Measured properties

## CdSe (Fe2+ level, approximate, for Fe)
Measured results
defect level above the valence band: 0.5 eV

## Ge (approximate value, for Zn)
Measured results
defect level above the valence band: 0.1 eV

## SiC (F-43m, 3C, acceptor, negatively charged vacancy, approximate, for Si vacancy)
Measured results
defect level above the valence band: 0.5 eV

## Ge (double acceptor, first ionization, for Fe)
Measured results
defect level above the valence band: 0.34 eV

## Si (hole emission, for Mo)
Measured results
defect level above the valence band: 0.28 eV

## GaAs (acceptor, for Zn)
Measured results
defect level above the valence band: 0.029 eV

## GaAs (F-43m, zincblende, acceptor, for Mg)
Measured results
defect level above the valence band: 0.028 eV

## Ge (acceptor, substitutional site, for Cu)
Measured results
defect level above the valence band: 0.04 eV

## Ge (acceptor, low concentration, for Ga)
Measured results
defect level above the valence band: 0.0108 eV

## Ge (acceptor, impurity ionisation energy, for Zn)
Measured results
defect level above the valence band: 0.033 eV

## Ge (single acceptor, 0/-, substitutional, apparent activation energy, for Co)
Measured results
defect level above the valence band: 0.254 eV

## Si (donor, after electron irradiation, for C interstitial-O interstitial complex)
Measured results
defect level above the valence band: 0.38 eV

## Ge (double acceptor, first ionisation level, for Co)
Measured results
defect level above the valence band: 0.25 eV

## CdSe (acceptor, for Li)
Measured results
defect level above the valence band: 0.109 eV

## Ge (acceptor, neutral to singly negative, for Ag)
Measured results
defect level above the valence band: 0.13 eV

## C (Fd-3m, diamond, acceptor, approximate, for B)
Measured results
defect level above the valence band: 0.36 eV

## GaAs (acceptor, deeper of two levels, for Fe)
Measured results
defect level above the valence band: 0.5 eV